{"formula": "Yb2Pd3Ge5 (Ibam, polycrystal, U2Co3Si5 type, at 0.5 T, nearly divalent Yb, possible Yb3+ impurity contribution, for Yb)", "source": "measured", "effective paramagnetic moment [μB]": 0.84}
{"formula": "Fe0.3NbS2 (for Fe)", "source": "measured", "effective paramagnetic moment [μB]": 6.3}
{"formula": "Dy2(SO4)3(H2O)8 (from room-temperature susceptibility, Curie law without Weiss constant, for Dy, 298 K)", "source": "measured", "effective paramagnetic moment [μB]": 10}
{"formula": "YbPt2Si2 (for Yb)", "source": "measured", "effective paramagnetic moment [μB]": 3.5}
{"formula": "EuRu4P12 (Im-3, filled skutterudite, Curie-Weiss fit above 50 K, for Eu, along [100])", "source": "measured", "effective paramagnetic moment [μB]": 7.8}
{"formula": "MnSO4(H2O)4 (P21/c, monoclinic, for Mn, 292 K)", "source": "measured", "effective paramagnetic moment [μB]": 6}
{"formula": "ZrCl2 (for Zr, 300 K)", "source": "measured", "effective paramagnetic moment [μB]": 0.6}
{"formula": "MnI2 (fit 35-200 K, for Mn)", "source": "measured", "effective paramagnetic moment [μB]": 5.8}
{"formula": "VBr3 (for V, 90 K)", "source": "measured", "effective paramagnetic moment [μB]": 2.5}
{"formula": "CuSO4(H2O)5 (for Cu, along parallel to tetragonal axis of Cu octahedron)", "source": "measured", "effective paramagnetic moment [μB]": 2.1}
{"formula": "DyAs (Fm-3m, NaCl type, for Dy)", "source": "measured", "effective paramagnetic moment [μB]": 10}
{"formula": "Sc2FeRu2Rh3B2 (fit 500-800 K, for Fe)", "source": "measured", "effective paramagnetic moment [μB]": 4.2}